Measured properties

compound, source, refractive index
"GaSb (at 1720 nm, at band gap wavelength)", experimental, 3.82
"BaSO4 (at 589 nm, greatest principal value)", experimental, 1.649
"Fe3(PO4)2(OH)2(H2O)6 (at 589 nm, ferrostrunzite, least principal value)", experimental, 1.628
"Nd2O3 (film, at 550 nm, listed at 293 K, probably substrate temperature)", experimental, 1.79
InN (extrapolated to infinite wavelength), experimental, 2.9
"SrSO4 (at 589 nm, celestine, least principal value, 803 K)", experimental, 1.6133
"C (amorphous, film, at 632 nm, diamond-like carbon, laser-ablated from graphite, 308 nm, 8e8 W/cm2)", experimental, 2.4
"NaOH (at 589 nm, middle principal value)", experimental, 1.47
"CdTe (film, at 400 nm, evaporated layer)", experimental, 3.9
"CaCO3 (Pnma, at 587.57 nm, aragonite, greatest principal value, 593 K)", experimental, 1.6768
"CaFe3O(Si2O7)(OH) (at 589 nm, ilvaite, anisotropic crystal)", experimental, 1.91
"Cs2Cu(SO4)2(H2O)6 (at 589 nm, middle principal value, 298 K)", experimental, 1.5061
"Cu2(OH)AsO4 (P212121, at 589 nm, olivenite, middle principal value)", experimental, 1.81
"Pb5(AsO4)3Cl (at 589 nm, mimetesite, in the basal plane)", experimental, 2.135
In (at 1000 nm), experimental, 1.76
"CaC2 (at 589 nm, tetragonal, single value given for uniaxial crystal)", experimental, 1.75
"(NH4)2Zn(SO4)2(H2O)6 (at 431 nm, greatest principal value)", experimental, 1.5104
"Gd2O3 (at 589 nm, B-type)", experimental, 2.04
"Ta2O5 (amorphous, film, at 550 nm, reactive evaporation or ion plating, substrate at 250 C)", experimental, 2.1
"Al2O3 (R-3c, sapphire, slow axis, in the basal plane)", experimental, 1.768
"CdS (long-wavelength limit, n infinity)", experimental, 2.31
YAlO3 (Ce-doped scintillator), experimental, 1.95
"NH4H2PO4 (at 404.656 nm, relative to air, along c, 298 K)", experimental, 1.4916
"Sn (at 588 nm, bulk metal)", experimental, 1.121
"SiO2 (quartz, in the basal plane)", experimental, 1.5276
"RbTiOAsO4 (at 1064 nm, least principal value, 293 K)", experimental, 1.8041
"CaMgB6O11(H2O)6 (at 589 nm, hydroboracite, greatest principal value)", experimental, 1.565
"Al(OH)3 (at 589.6 nm, gibbsite, two principal indices equal)", experimental, 1.577
"ZnF2(Pb5(CrO4)3SiO4)2 (P1, at 589 nm, hemihedrite, middle principal value, 298 K)", experimental, 2.32
"Ca0.95Yb0.05F2.05 (Fm-3m, ceramic, at 589 nm, fluorite)", experimental, 1.4468
"K5Bi(MoO4)4 (R-3m, approximate, about 10% Nd-doped, in the basal plane, 300 K)", experimental, 1.78
GaAs (298 K), experimental, 3.3